Researchers measured (BiS)1.166(NbS2)2 (powder, misfit layer, bilayer (Q,H,H), H (NbS2) subcell of misfit structure, alpha 93.15 deg) and found that its unit cell is a = 3.313 Å, b = 5.774 Å, c = 17.419 Å.

Researchers measured U (β, tetragonal) and found that its unit cell is a = 10.59 Å, c = 5.63 Å.

When Fe3O4 (cubic inverse spinel) is measured, the unit cell is a = 8.39 Å.

When Cs2CdGe3Se8 (orthorhombic, 150 K) is measured, the unit cell is a = 7.689 Å, b = 12.582 Å, c = 17.788 Å.

Researchers measured PaO (Fm-3m, NaCl type, 298 K) and found that its unit cell is a = 4.961 Å.

Researchers measured Co2Zr0.85Al1.15 (Fm-3m, polycrystal, L21 Heusler) and found that its unit cell is a = 6.07 Å.

When NH4ClO4 (F-43m, cubic HO5, high-temperature phase, above 240 C) is measured, the unit cell is a = 7.7 Å.

Researchers measured WO3 (γ, setting P21/n, 573 K) and found that its unit cell is a = 7.327 Å, b = 7.564 Å, c = 7.727 Å.